Measured properties

## KBa2InAs3 (orthorhombic, calculated from X-ray cell)
Lab-measured results
density: 4.897 g/cm³

## CsCl (Pm-3m, CsCl structure, 295 K)
Lab-measured results
density: 3.99 g/cm³

## ZrO2 (ceramic, hot isostatically pressed engineering zirconia)
Lab-measured results
density: 6 g/cm³

## PbO2 (P42/mnm, plattnerite (tetragonal, C4))
Lab-measured results
density: 9.643 g/cm³

## FeS2 (Pnnm, marcasite, specific gravity)
Lab-measured results
density: 4.9 g/cm³

## Ba2SnS4 (orthorhombic, calculated from lattice parameters)
Lab-measured results
density: 4.18 g/cm³

## As4S4 (realgar, monoclinic)
Lab-measured results
density: 3.5 g/cm³

## Gd3Ga5O12 (Nd-doped)
Lab-measured results
density: 7.082 g/cm³

## ZnS (wurtzite)
Lab-measured results
density: 4.09 g/cm³

## NiAs (P63/mmc, niccolite)
Lab-measured results
density: 7.817 g/cm³

## LiFePO4(OH) (tavorite)
Lab-measured results
density: 3.288 g/cm³

## FeCrO3
Lab-measured results
density: 5 g/cm³

## AgGaGe2Se6 (orthorhombic γ-phase, calculated from X-ray cell)
Lab-measured results
density: 4.9592 g/cm³

## CaCl2(H2O)2 (298 K)
Lab-measured results
density: 1.85 g/cm³

## NaBSi3O8 (P-1, reedmergnerite)
Lab-measured results
density: 2.776 g/cm³

## Mg3Al2(SiO4)3 (Ia-3d, pyrope)
Lab-measured results
density: 3.6 g/cm³

## (NH4)2SiF6 (Fm-3m, cryptohalite, natural material)
Lab-measured results
density: 2.004 g/cm³

## BaSO4 (α, rhombic, 288 K)
Lab-measured results
density: 4.5 g/cm³

## Na2Fe(CN)5NO(H2O)2 (290 K)
Lab-measured results
density: 1.6803 g/cm³

## Mg3Si2O5(OH)4 (serpentine, monoclinic)
Lab-measured results
density: 2.55 g/cm³

## Fe (commercially pure, relative density)
Lab-measured results
density: 7.8 g/cm³

## C (amorphous, film, diamond-like carbon, filtered arc, 85% sp3)
Lab-measured results
density: 3 g/cm³

## Mg(BH4)2 (P6122, α)
Lab-measured results
density: 0.783 g/cm³

## Ce2SnSe5 (tetragonal)
Lab-measured results
density: 6.16 g/cm³

## BaCa(CO3)2 (P21/m, barytocalcite, measured specific gravity, natural mineral)
Lab-measured results
density: 3.66 g/cm³

## PbO2 (298 K)
Lab-measured results
density: 9.773 g/cm³

## Lu2S3 (Ce-doped)
Lab-measured results
density: 6.2 g/cm³

## SiO2 (quartz, 298 K)
Lab-measured results
density: 2.649 g/cm³

## Na2Ca3Al2F14 (I213, verneite, from unit cell and empirical formula of natural sample)
Lab-measured results
density: 2.974 g/cm³

## Pb3(SbO4)2 (293 K)
Lab-measured results
density: 6.58 g/cm³

## C (Fd-3m, diamond, given as relative density)
Lab-measured results
density: 3.52 g/cm³

## Rh3Pb2S2 (rhodplumsite)
Lab-measured results
density: 9.74 g/cm³